[measured] Bi2Te3 (R-3m, rhombohedral): band gap = 0.1 eV
[measured] CuAlS2 (chalcopyrite): band gap = 3.6 eV
[measured] BaTiO3: band gap = 2.9 eV
[measured] TiO2 (bulk crystalline, approximate): band gap = 3.0 eV
[measured] LaNb3O9 (perovskite): band gap = 3.22 eV
[measured] PbTe (Fm-3m, halite, 0 K): band gap = 0.19 eV
[measured] GaN (P63mc, film, wurtzite, direct, n-type, on sapphire, photoreflectance, 298 K): band gap = 3.4 eV
[measured] Si (diamond, indirect, T up to about 10 K, 10 K): band gap = 1.17 eV
[measured] PbTe (thermal band gap, 300 K): band gap = 0.29 eV
[measured] GaN (hexagonal, direct, approximate, 298 K): band gap = 3.4 eV
[measured] Sn (Fd-3m, α (diamond structure), zero gap, 298 K): band gap = 0.0 eV
[measured] GaTe (monoclinic, 0 K): band gap = 1.8 eV